Values from experiment

[lab-measured] CuAlO2 (R-3m, delafossite, rhombohedral, to unidentified phase): transition pressure = 34 GPa
[lab-measured] ReO3 (compressibility collapse, to phase with tilted octahedra): transition pressure = 0.52 GPa
[lab-measured] NH4HSO4 (IV, to V, 467 K): transition pressure = 0.98 GPa
[lab-measured] Dy (R-3m, hR9-Sm type, to hP4-La type, 298 K): transition pressure = 17 GPa
[lab-measured] CeAl2 (Fd-3m, powder, C15 Laves, to tetragonal structure, approximate, inferred from peak broadening, helium pressure medium): transition pressure = 20 GPa
[lab-measured] CsMnO4 (I, to II, 473 K): transition pressure = 0.9414 GPa
[lab-measured] SrH2 (Pnma, cotunnite, to Ni2In structure): transition pressure = 10 GPa
[lab-measured] NaCl (fcc, to bcc phase, extrapolated to 0 K from room temperature, 0 K): transition pressure = 28.2 GPa